{"formula": "(ZrO2)0.8212(Y2O3)0.1788 (cubic, 473 K)", "source": "experimental", "elastic constant C12 [GPa]": 108.9}
{"formula": "CsI (Pm-3m, CsCl type, 286 K)", "source": "experimental", "elastic constant C12 [GPa]": 6.59}
{"formula": "NH4H2PO4 (tetragonal)", "source": "experimental", "elastic constant C12 [GPa]": 5.9}
{"formula": "Ti (hexagonal, 873 K)", "source": "experimental", "elastic constant C12 [GPa]": 99.1}
{"formula": "Au (adiabatic, 298 K)", "source": "experimental", "elastic constant C12 [GPa]": 164}
{"formula": "(Fe0.52Ca0.01Mn0.46)3Al2Si3O12 (Ia-3d, garnet)", "source": "experimental", "elastic constant C12 [GPa]": 111.2}
{"formula": "Fe2SiO4 (fayalite, 440 K)", "source": "experimental", "elastic constant C12 [GPa]": 92.8}
{"formula": "Fe (298 K)", "source": "experimental", "elastic constant C12 [GPa]": 133.5}
{"formula": "V (adiabatic, 300 K)", "source": "experimental", "elastic constant C12 [GPa]": 120.17}
{"formula": "Ni (Fm-3m, fcc)", "source": "experimental", "elastic constant C12 [GPa]": 155}
{"formula": "Ta (adiabatic, 293 K)", "source": "experimental", "elastic constant C12 [GPa]": 161}
{"formula": "HgSe", "source": "experimental", "elastic constant C12 [GPa]": 51.9}
{"formula": "SiO2 (quartz, trigonal)", "source": "experimental", "elastic constant C12 [GPa]": 7}
{"formula": "AlN (P63mc, wurtzite)", "source": "experimental", "elastic constant C12 [GPa]": 135.6}
{"formula": "Fe0.951Si0.049 (adiabatic, 298 K)", "source": "experimental", "elastic constant C12 [GPa]": 134.6}
{"formula": "TiC (Fm-3m, NaCl structure)", "source": "experimental", "elastic constant C12 [GPa]": 113}
{"formula": "TiO2 (P42/mnm, rutile, 100 K)", "source": "experimental", "elastic constant C12 [GPa]": 192.4}
{"formula": "Y (hexagonal, 75 K)", "source": "experimental", "elastic constant C12 [GPa]": 29.3}
{"formula": "Y3Al5O12 (garnet, 298 K)", "source": "experimental", "elastic constant C12 [GPa]": 110.7}
{"formula": "CsBr (4.2 K)", "source": "experimental", "elastic constant C12 [GPa]": 10.25}
{"formula": "HgTe (F-43m, zincblende, 300 K)", "source": "experimental", "elastic constant C12 [GPa]": 35.8}
{"formula": "Gd3Sc2Ga3O12", "source": "experimental", "elastic constant C12 [GPa]": 102}
{"formula": "HfC (Fm-3m, B1 NaCl, 298 K)", "source": "experimental", "elastic constant C12 [GPa]": 114}
{"formula": "Ag", "source": "experimental", "elastic constant C12 [GPa]": 90.7}
{"formula": "SiO2 (quartz, 293 K)", "source": "experimental", "elastic constant C12 [GPa]": 7}
{"formula": "MgO (Fm-3m, periclase)", "source": "experimental", "elastic constant C12 [GPa]": 95.6}
{"formula": "Fe (293 K)", "source": "experimental", "elastic constant C12 [GPa]": 135}
{"formula": "K (120 K)", "source": "experimental", "elastic constant C12 [GPa]": 3.4}
{"formula": "TlBr (240 K)", "source": "experimental", "elastic constant C12 [GPa]": 15.71}
{"formula": "VC0.75 (film, 298 K)", "source": "experimental", "elastic constant C12 [GPa]": 92}
{"formula": "KF", "source": "experimental", "elastic constant C12 [GPa]": 14.9}
{"formula": "Pb (298 K)", "source": "experimental", "elastic constant C12 [GPa]": 41}